Measurements on Mg1.8Fe0.2SiO4 (Fd-3m, ringwoodite, hydrous, about 1 wt% H2O, 298 K) yield a density of 3650 kg/m³.
By experiment, one obtains for Si3N4 (P31c, α) a density of 3180 kg/m³.
By experiment, one obtains for S (β (monoclinic)) a density of 1960 kg/m³.
By experiment, one obtains for Ni (1400 K) a density of 8410 kg/m³.